Experimental results

## Y3Al5O12 (at 589 nm, 293 K)
Experimental results
refractive index: 1.823

## Ca5CO3(SiO4)2 (at 589 nm, β, middle principal value)
Experimental results
refractive index: 1.674

## ZnS (film, at 450 nm, evaporated layer)
Experimental results
refractive index: 2.48

## KI (grown from aqueous solution at 1 g, 298 K)
Experimental results
refractive index: 1.6656

## Se (at 687 nm, isotropic form)
Experimental results
refractive index: 2.68

## BeMg3Al8O16 (at 589 nm, taaffeite, in the basal plane)
Experimental results
refractive index: 1.722

## ZnS (at 600 nm, Raytheon standard grade)
Experimental results
refractive index: 2.36

## KCaMgAl5Si13O36(H2O)15 (P-6m2, at 589 nm, offretite, in the basal plane)
Experimental results
refractive index: 1.489

## Sb2S3 (film, at 5000 nm, evaporated film)
Experimental results
refractive index: 2.7

## ThSiO4 (P21/c, at 589 nm, huttonite, natural type material, least principal value)
Experimental results
refractive index: 1.898

## GaSb (F-43m, at 1700 nm, zinc blende, close to the bandgap wavelength)
Experimental results
refractive index: 4

## NaCl (Fm-3m, at 589.32 nm, rock salt, in air)
Experimental results
refractive index: 1.5443

## RbV(SO4)2(H2O)12 (at 589 nm)
Experimental results
refractive index: 1.469

## Pb5(AsO4)3Cl (at 691 nm, mimetite, in the basal plane)
Experimental results
refractive index: 2.124

## MgSiO3 (at 589 nm, clinoenstatite, single listed index)
Experimental results
refractive index: 1.654

## Pt(NH2OH)2Cl2 (isomer with NH2OH trans to Cl, least principal value)
Experimental results
refractive index: 1.76

## CaAl2Si2O8(H2O)4 (P21/c, at 589 nm, gismondine, greatest principal value)
Experimental results
refractive index: 1.548

## LiIO3 (at 347 nm, in the basal plane, 293 K)
Experimental results
refractive index: 1.98

## Cu (film, at 9537 nm)
Experimental results
refractive index: 10.8

## Na3Li(CrO4)2(H2O)6 (at 520 nm, in the basal plane)
Experimental results
refractive index: 1.635

## LiNbO3 (at 1287.7 nm, in the basal plane)
Experimental results
refractive index: 2.2211

## AlPO4 (at 600 nm, along c, 298 K)
Experimental results
refractive index: 1.5334

## Dy2O3 (film, at 550 nm, deposited at 350 C)
Experimental results
refractive index: 1.91

## Na0.8Ca0.2Al1.2Si2.8O8 (at 589 nm, low-temperature plagioclase (oligoclase), middle principal value)
Experimental results
refractive index: 1.542